Experimental results

In the laboratory, SrFe2As2 (polycrystal, simultaneous with structural transition) shows a Néel temperature of 205 K. In the laboratory, Ca2CuO2Cl2 shows a Néel temperature of 247 K. In the laboratory, CsMn0.25Ni0.75F3 (9H) shows a Néel temperature of 5 K. In the laboratory, DyRhSn (Fe2P type) shows a Néel temperature of 8 K. According to lab measurements, CeAgSn (P63/mmc, CaIn2 type) has a Néel temperature of 5.5 K. According to lab measurements, CeTe2 (tetragonal) has a Néel temperature of 4 K. In the laboratory, UN0.93C0.07 shows a Néel temperature of 12.5 K. In the laboratory, GdAlO3 (perovskite, approximate value) shows a Néel temperature of 3.8 K. In the laboratory, CoO (bulk) shows a Néel temperature of 290 K. In the laboratory, UN (Fm-3m, NaCl type) shows a Néel temperature of 52 K. According to lab measurements, Tb (helimagnetic to paramagnetic transition) has a Néel temperature of 230 K. According to lab measurements, Gd2CuO4 (I4/mmm, Gd sublattice ordering, for Gd) has a Néel temperature of 6.5 K. In the laboratory, Er0.9Pr0.1 (polycrystal) shows a Néel temperature of 63.2 K. According to lab measurements, TlFeI3 (Pnma, orthorhombic) has a Néel temperature of 21.5 K. In the laboratory, UNiGa (P-62m, ZrNiAl type) shows a Néel temperature of 40 K. In the laboratory, Co3B2O6 shows a Néel temperature of 30 K. According to lab measurements, BaFe2As2 (as-grown, coupled structural/magnetic transition) has a Néel temperature of 135.4 K. According to lab measurements, SrRu2O6 has a Néel temperature of 560 K. According to lab measurements, ErP (film, epitaxial film) has a Néel temperature of 4.8 K. According to lab measurements, CeP has a Néel temperature of 9.5 K. According to lab measurements, CrSb (P63/mmc, NiAs type, approximate) has a Néel temperature of 673 K. According to lab measurements, ErCo2B2 (I4/mmm, ThCr2Si2 type) has a Néel temperature of 3.3 K. In the laboratory, Li3Mg2RuO6 (Fddd, ordered NaCl type, Fddd) shows a Néel temperature of 17 K. In the laboratory, TbMnO3 (onset of incommensurate sinusoidal order) shows a Néel temperature of 41 K.